## GeO2 (amorphous)
Experimental results
linear thermal expansion coefficient: 6.93 10⁻⁶/K

## Al2O3 (ceramic, 99.5% purity)
Experimental results
linear thermal expansion coefficient: 6 10⁻⁶/K

## Al2O3 (ceramic, α, grain size 105 nm)
Experimental results
linear thermal expansion coefficient: 8.9 10⁻⁶/K

## Ti0.836O0.164 (along c, 298 to 873 K)
Experimental results
linear thermal expansion coefficient: 16 10⁻⁶/K

## Ti3SiC2 (323 to 1473 K)
Experimental results
linear thermal expansion coefficient: 8.9 10⁻⁶/K

## Al2O3 (corundum, ruby, Cr-doped, in the basal plane)
Experimental results
linear thermal expansion coefficient: 4.78 10⁻⁶/K

## Al2O3 (in the basal plane, 273 to 400 K)
Experimental results
linear thermal expansion coefficient: 5.51 10⁻⁶/K

## V (100 K)
Experimental results
linear thermal expansion coefficient: 3.95 10⁻⁶/K